Laboratory data

ZnS (F-43m, zincblende) by measurement -> electron mobility 107 cm²/(V s)
SnO2 (film, 4e+20 carriers per cm³, doped with 1.4 mol% Sb, oxygen-deficient, degenerate n-type) by measurement -> electron mobility 15 cm²/(V s)
FeSi2 (β, n-type, 300 K) by measurement -> electron mobility 2 cm²/(V s)
C (Fd-3m, film, diamond, n-type, P-doped, 2e18 cm-3 phosphorus, Hall, 300 K) by measurement -> electron mobility 30 cm²/(V s)
Si (n-type, doping below 1e15 cm-3, approximate) by measurement -> electron mobility 1400 cm²/(V s)
Ga2O3 (C2/m, film, 8e+19 carriers per cm³, β, Si-doped, MOCVD homoepitaxial film, Hall, 298 K) by measurement -> electron mobility 50 cm²/(V s)
Pb0.99Cd0.01Se (8.4e+19 carriers per cm³, face-centred cubic, n-type, 1% Sb-doped, Hall, 298 K) by measurement -> electron mobility 161 cm²/(V s)
GaN (P63mc, 2H, along a, 300 K) by measurement -> electron mobility 1000 cm²/(V s)
CdS (film, hexagonal, n-type polycrystalline film, chemical bath deposited at 85 C, Hall) by measurement -> electron mobility 118.3 cm²/(V s)
Fe2O3 (approximate value, 298 K) by measurement -> electron mobility 0.1 cm²/(V s)
Ge (4.2e+14 carriers per cm³, n-type, 4.16 ohm cm, before heat treatment, Hall) by measurement -> electron mobility 3600 cm²/(V s)
GaN (film, 4e+16 carriers per cm³, n-type, GaN-on-sapphire, dislocation density 5e8 cm-2, approximate) by measurement -> electron mobility 966 cm²/(V s)
InGaZn4O7 (amorphous, film, 1.2e+20 carriers per cm³, n-type, nominal target composition, film Zn content differs, Hall, 298 K) by measurement -> electron mobility 20.9 cm²/(V s)
C (Fd-3m, diamond, type I, field to 2 kV/cm, drift, 293 K) by measurement -> electron mobility 2000 cm²/(V s)
Cd3As2 (2.3e+17 carriers per cm³, n-type, annealed in arsenic vapour, Hall, 300 K) by measurement -> electron mobility 26000 cm²/(V s)
GaSb (film, Te-doped, n-type, mid-10^16 cm-3 electrons, highest among samples, 77 K) by measurement -> electron mobility 6000 cm²/(V s)
Cd0.8Zn0.2Te (300 K) by measurement -> electron mobility 1350 cm²/(V s)
Ga2O3 (C2/m, β, n-type, highest reported for bulk crystals, Hall, 298 K) by measurement -> electron mobility 152 cm²/(V s)
Ga2O3 (3.6e+18 carriers per cm³, β, n-type, 0.1 mol% Sn-doped, vertical Bridgman grown) by measurement -> electron mobility 60 cm²/(V s)
Bi2S2.91Cl0.09 (polycrystal, 2.2e+19 carriers per cm³, orthorhombic, n-type, textured, perpendicular to pressing direction, 298 K) by measurement -> electron mobility 36.3 cm²/(V s)
Bi2S3 (polycrystal, 4.8e+19 carriers per cm³, n-type, doped with 1.5 mol% PbBr2, contains nanoprecipitates, Hall, 298 K) by measurement -> electron mobility 14.6 cm²/(V s)
In2O3 (film, Mo-doped, reactively evaporated) by measurement -> electron mobility 130 cm²/(V s)
GaN (P63mc, wurtzite, purest material, drift, 300 K) by measurement -> electron mobility 1500 cm²/(V s)
Si (intrinsic, lattice mobility, 300 K) by measurement -> electron mobility 1500 cm²/(V s)